Measured properties

AlN | lab-measured | Poisson's ratio 0.28
MgO (Fm-3m, rock salt, Hill average of single-crystal constants, 293 K) | lab-measured | Poisson's ratio 0.184
Si3N4 (ceramic, sintered, with sintering aids, average of commercial grades) | lab-measured | Poisson's ratio 0.24
UO2 (cubic) | lab-measured | Poisson's ratio 0.302
LiYF4 (I41/a, scheelite, Nd-doped) | lab-measured | Poisson's ratio 0.33
KCl (Fm-3m) | lab-measured | Poisson's ratio 0.29
Pb | lab-measured | Poisson's ratio 0.44
In (I4/mmm, tetragonal, In type) | lab-measured | Poisson's ratio 0.45